Laboratory data

CuInS2 was studied experimentally, and its unit cell equals a = 5.523 Å, c = 11.12 Å.
As measured, Dy2S3 (δ, monoclinic) is found to have a unit cell of a = 10.17 Å, b = 4.02 Å, c = 17.57 Å.
As measured, Dy6NiGe2S14 (hexagonal) is found to have a unit cell of a = 9.743 Å, c = 5.773 Å.
FeNbSi (TiNiSi type) was studied experimentally, and its unit cell equals a = 6.231 Å, b = 3.677 Å, c = 7.19 Å.